{"formula": "PbMoO4 (I41/a, wulfenite, 298 K)", "source": "lab-measured", "elastic constant C16 [GPa]": -16}